Experiment gives PbTe (300 K) an elastic constant C44 of 13.4 GPa. Experiments find that Cu (cubic, 298 K) has an elastic constant C44 of 75 GPa. Experiments find that Ni (adiabatic, 300 K) has an elastic constant C44 of 123.5 GPa. Experiments find that LiTaO3 (constant field, 298 K) has an elastic constant C44 of 96.8 GPa. Experiments find that Ba(NO2)2(H2O) (constant electric field) has an elastic constant C44 of 11.2 GPa. Experiment gives Cd (80 K) an elastic constant C44 of 23.7 GPa. Experiments find that GaN (hexagonal) has an elastic constant C44 of 101 GPa. Experiment gives KNbO3 (orthorhombic) an elastic constant C44 of 74.3 GPa.